composition & method & electron mobility [cm²/(V s)] \\
\hline
GaAs (donor doping 1e16 cm-3) & experiment & 6500 \\
SiC (film, polycrystalline film, electron beam evaporated at 900 C, undoped n-type, carriers 5e16 to 5e17 cm-3, Hall) & experiment & 20 \\
ZnS (4.8e+16 carriers per cm³, cubic, n-type, iodine-transport grown, annealed in molten Zn at 1223 K) & experiment & 107 \\
GaN (film, 2.4e+16 carriers per cm³, undoped, buffer layer grown at TMGa flow 70 umol/min, Hall, 298 K) & experiment & 360 \\
InAs & experiment & 42000 \\
Ge (film, epitaxial film 5 um thick, 300 K) & experiment & 800 \\
ZnO (film, 3.3e+16 carriers per cm³, c-axis oriented polycrystalline film, pulsed laser deposition at 3 mTorr oxygen, Hall) & experiment & 0.7 \\
Si (Fd-3m, 1e+17 carriers per cm³, diamond, 300 K) & experiment & 800 \\
ZnO (P63mc, film, 5.6e+17 carriers per cm³, wurtzite, MBE film on c-sapphire, ZnO buffer, n-type, Hall) & experiment & 73 \\
AlSb (n-type, Se- or Te-doped, mixed scattering, approximate, 298 K) & experiment & 60 \\
Ga0.5In0.5As (film, ordered (GaAs)2(InAs)2 monolayer superlattice, about 0.6 um thick, on InP, Hall, 300 K) & experiment & 7000 \\
Si (Sb-implanted n-type layer, depth-integrated, peak Sb 2.1e19 cm-3, rapid annealed, Hall) & experiment & 175 \\
In2Se3 (α, n-type, 300 K) & experiment & 125 \\
SiC (F-43m, 1e+16 carriers per cm³, 3C, n-type, carriers is donor density, 300 K) & experiment & 750 \\
InSb (film, 1e+17 carriers per cm³, n-type evaporated epitaxial film, 298 K) & experiment & 15000 \\
GaAs (film, high-purity epitaxial layer, OMVPE from TEGa and AsH3, 77 K) & experiment & 210000 \\
ZnO (film, 9e+20 carriers per cm³, Al-doped, cathodic arc film) & experiment & 7.2 \\
Ge (high-purity, lattice mobility, drift, 300 K) & experiment & 3900 \\
InP (F-43m, zincblende, 300 K) & experiment & 5000 \\
GaP (F-43m, 2e+16 carriers per cm³, zincblende, epitaxially grown, 300 K) & experiment & 150 \\
Si (low doping, low field, 298 K) & experiment & 1450 \\
Sn (Fd-3m, α, diamond, 298 K) & experiment & 2500 \\
Al0.12Ga0.88N (film, 1e+16 carriers per cm³, approximate value, unintentionally doped n-type, Hall) & experiment & 100 \\
Al (Hall mobility, conductivity times Hall coefficient, Hall) & experiment & 13 \\